Gap
- Mo6S3Br6: 1.64 eV
- rubidium molybdenyl iodate: 3.1 eV
- cadmium telluromolybdate (CdMoTeO6): 3.59 eV
- molybdenum borosilicide (Mo5SiB2): 0 eV
- NaAl(MoO4)2: 4.5 eV
- molybdenum diboride (MoB2): 0 eV